In the laboratory, Co49Fe49V2 shows a resistivity of 30 μΩ cm.